Mg (polycrystal, cast and hot extruded) | experimental | linear thermal expansion coefficient 29 10⁻⁶/K
PbFe12O19 (powder, M-type hexaferrite, along a, 298 to 1273 K) | experimental | linear thermal expansion coefficient 11 10⁻⁶/K